GaAs0.25Sb0.75 (Eg = 0.68 eV) is a semiconductor. ZnGa2Te4 is a semiconductor. Its band gap is about 1.35 eV. Ga2GeSnSe6's band gap is 1.98 eV. The band gap in PbGa2S4 amounts to 2.38 eV.